formula, source, thermal conductivity [W/(m K)]
"CaCO3 (calcite, 273 to 303 K)", experimental, 4.18
"BaTiO3 (tetragonal, 300 K)", experimental, 6